Co (α (hcp), 293 K) was studied experimentally, and its resistivity equals 6.7 μΩ cm.

As measured, Nd (α, dhcp, 298 K) is found to have a resistivity of 64 μΩ cm.

As measured, Ti4AlN2.9 (MAX phase, residual resistivity ratio 1.1, 300 K) is found to have a resistivity of 261 μΩ cm.

U3Si2 (tetragonal) was studied experimentally, and its resistivity equals 150 μΩ cm.